Values from experiment

As measured, NaCl is found to have an electronic permittivity of 2.32. As measured, GaP (F-43m, zincblende) is found to have an electronic permittivity of 8.9.